Measured properties

In the laboratory, BaSO3 (monoclinic, 298 K) shows a density of 4.44 g/cm³.
According to lab measurements, Cu6Fe2SnS8 (P-4m2, mawsonite, calculated from X-ray cell) has a density of 4.65 g/cm³.
In the laboratory, CaAl3(PO4)(SO4)(OH)6 (woodhouseite) shows a density of 3.01 g/cm³.
According to lab measurements, Ca0.4Ba0.6Fe11.7La0.3O19 (P63/mmc, ceramic, magnetoplumbite) has a density of 5.23 g/cm³.
According to lab measurements, Li2In2SiS6 (monoclinic, calculated from X-ray cell) has a density of 3.203 g/cm³.
According to lab measurements, Na6Mo7O24(H2O)14 (Pca21, orthorhombic, X-ray density) has a density of 2.8 g/cm³.
In the laboratory, As (α (grey, rhombohedral)) shows a density of 5.7 g/cm³.
According to lab measurements, SrNa0.5Os0.5O3 (perovskite, X-ray density) has a density of 5.986 g/cm³.
According to lab measurements, Gd3Fe28.0Cr1.0H4.2 (C2/m, powder) has a density of 7.869 g/cm³.
According to lab measurements, SiC (film, coating layer in TRISO fuel particle) has a density of 3.21 g/cm³.
In the laboratory, Na3AlF6 (P21/c, cryolite) shows a density of 2.948 g/cm³.
In the laboratory, Se (orthorhombic (Se7 rings)) shows a density of 4.67 g/cm³.
According to lab measurements, Cu2O (Pn-3m, cuprite, calculated from X-ray cell, 298 K) has a density of 6.15 g/cm³.
According to lab measurements, K2FeCl5(H2O) (orthorhombic) has a density of 2.32 g/cm³.
In the laboratory, BN (hexagonal, pyrolytic, pressure-annealed, highly oriented, fully dense) shows a density of 2.28 g/cm³.
According to lab measurements, Li4SnS4(H2O)13 (cubic, calculated from X-ray cell, 193 K) has a density of 1.63 g/cm³.
According to lab measurements, AgI (α (hexagonal, iodyrite), 303 K) has a density of 5.683 g/cm³.
In the laboratory, Co(NH3)6Cl3 shows a density of 1.7016 g/cm³.
According to lab measurements, Te (rhombic, 293 K) has a density of 6.24 g/cm³.
In the laboratory, AlN (ceramic, sintered substrate) shows a density of 3.25 g/cm³.
In the laboratory, Ba3Fe2Fe24O41 (Z-type hexaferrite) shows a density of 5.33 g/cm³.
In the laboratory, PuZr2 (P-6m2, UZr2 type, from X-ray cell) shows a density of 10.13 g/cm³.
According to lab measurements, TiC (cubic) has a density of 4.92 g/cm³.
According to lab measurements, Ca2Al(OH)6Al(OH)4(H2O)3 (C2AH8) has a density of 1.89 g/cm³.